Values from experiment

By experiment, one obtains for Cu (Fm-3m, fcc, thermal work function) a work function of 4.39 eV. Measurements on Ni yield a work function of 5.05 eV. By experiment, one obtains for Ta (Richardson value) a work function of 4.25 eV. By experiment, one obtains for Na (film, bcc, layer deposited on W(110)) a work function of 2.45 eV. Measurements on Cu2O (photoelectric threshold of semiconductor, surface possibly not fully clean) yield a work function of 5.17 eV. By experiment, one obtains for Dy2O3 (effective work function, Richardson constant 120, 1600 K) a work function of 2.75 eV. Measurements on ZnO (film, polycrystalline) yield a work function of 4.71 eV. Measurements on W ((100) face) yield a work function of 4.52 eV. Measurements on GaAs (F-43m, zincblende, intrinsic, 300 K) yield a work function of 4.7 eV. Measurements on C yield a work function of 4.45 eV. By experiment, one obtains for Ru (hcp) a work function of 4.52 eV. Measurements on PrB6 yield a work function of 3.12 eV.